Experimental results

As measured, SiO2 (quartz, along c) is found to have a Knoop hardness of 850 kgf/mm².

Ni (Fm-3m, (111) face, fcc, along [1-10]) was studied experimentally, and its Knoop hardness equals 93 kgf/mm².

MgF2 was studied experimentally, and its Knoop hardness equals 575 kgf/mm².

As measured, CaF2 (Fm-3m, fluorite, average over a range of values) is found to have a Knoop hardness of 188 kgf/mm².

Al2O3 (R-3c, corundum, ruby (Cr-doped), Verneuil, indenter axis perpendicular to c, before thermal treatment, in the basal plane) was studied experimentally, and its Knoop hardness equals 2750 kgf/mm².

As measured, CaCO3 (Pnma, (001) face, aragonite) is found to have a Knoop hardness of 340 kgf/mm².

As measured, CdTe (Irtran-6) is found to have a Knoop hardness of 45 kgf/mm².

As measured, AlSb (zincblende, 300 K) is found to have a Knoop hardness of 413 kgf/mm².

As measured, WC (hexagonal) is found to have a Knoop hardness of 2200 kgf/mm².

As measured, MgO is found to have a Knoop hardness of 690 kgf/mm².

SiC (R3m, 15R) was studied experimentally, and its Knoop hardness equals 3059 kgf/mm².

HfN (film, activated reactive evaporation coating on stainless steel, deposited at 550 C) was studied experimentally, and its Knoop hardness equals 2420 kgf/mm².

As measured, VC ((001) face, along [1-10], 77 K) is found to have a Knoop hardness of 2150 kgf/mm².

As measured, ZnS (beta) is found to have a Knoop hardness of 178 kgf/mm².

Y3Al5O12 (garnet, Nd-doped) was studied experimentally, and its Knoop hardness equals 1350 kgf/mm².

Y3Al5O12 (Ia-3d, garnet, Nd-doped) was studied experimentally, and its Knoop hardness equals 1350 kgf/mm².

Si3N4 (HK0.1, 298 K) was studied experimentally, and its Knoop hardness equals 1500 kgf/mm².

Al2O3 (ruby, Cr-doped (ruby)) was studied experimentally, and its Knoop hardness equals 2000 kgf/mm².

As measured, Al2O3 (rhombohedral) is found to have a Knoop hardness of 2400 kgf/mm².

As measured, C (polycrystal, diamond, sintered) is found to have a Knoop hardness of 5000 kgf/mm².

MnO (Fm-3m, (110) face, rocksalt, along [1-11]) was studied experimentally, and its Knoop hardness equals 287 kgf/mm².

AlP (F-43m, zincblende) was studied experimentally, and its Knoop hardness equals 500 kgf/mm².

UO2 was studied experimentally, and its Knoop hardness equals 666 kgf/mm².

As measured, KBr (200 g load, along [100]) is found to have a Knoop hardness of 7 kgf/mm².